Values from experiment

Gd3Ga5O12 (garnet, synthetic, specific gravity) was studied experimentally, and its density equals 7.05 g/cm³.

Sb2O4 (Pna21, cervantite, calculated from lattice constants) was studied experimentally, and its density equals 6.64 g/cm³.

As measured, CuHgSBr (orthorhombic, 298 K) is found to have a density of 6.57 g/cm³.

As measured, BaFeSi4O10 (gillespite) is found to have a density of 3.402 g/cm³.

Ag1.1Hg0.9 (schachnerite, hexagonal) was studied experimentally, and its density equals 13.38 g/cm³.

Ga2O3 (β) was studied experimentally, and its density equals 5.96 g/cm³.

Yb2O3 (298 K) was studied experimentally, and its density equals 9.2 g/cm³.

As measured, K3Co(NO2)6(H2O) is found to have a density of 2.64 g/cm³.

Na2Al2Si3O10(H2O)2 (natrolite, from specific gravity) was studied experimentally, and its density equals 2.23 g/cm³.

As measured, Mg (99+% purity) is found to have a density of 1.74 g/cm³.

Fe (cubic) was studied experimentally, and its density equals 7.9 g/cm³.

As measured, Nb (Im-3m, bcc) is found to have a density of 8.56 g/cm³.

As measured, Fe3Al4(PO4)4(OH)6(H2O)2 (gormanite) is found to have a density of 3.13 g/cm³.

Na10Zn5Sn5S20(H2O)34 (triclinic, calculated from lattice parameters, 203 K) was studied experimentally, and its density equals 2.197 g/cm³.

Ni0.776Fe0.224 (78.5% Ni, taken as weight percent) was studied experimentally, and its density equals 8.6 g/cm³.

Po (cubic, 293 K) was studied experimentally, and its density equals 9.32 g/cm³.

As measured, Cu4O3 (I41/amd, paramelaconite, tetragonal) is found to have a density of 6.04 g/cm³.

As measured, Na6Mg(SO4)4 (P21/c, vanthoffite, from unit cell) is found to have a density of 2.67 g/cm³.

NaSr4(BN2)3 (cubic, calculated from X-ray cell) was studied experimentally, and its density equals 3.754 g/cm³.

Cs2MnCl4(H2O)2 (P-1) was studied experimentally, and its density equals 3.25 g/cm³.

Si3N4 (ceramic, commercial hot-pressed ceramic) was studied experimentally, and its density equals 3.16 g/cm³.

CoIn2 (Fddd, CuMg2 type) was studied experimentally, and its density equals 8.68 g/cm³.

As measured, Tl4Hg3Sb2As8S20 (Cmce, vrbaite) is found to have a density of 5.3 g/cm³.

As measured, K2Mg(CrO4)2(H2O)2 is found to have a density of 2.59 g/cm³.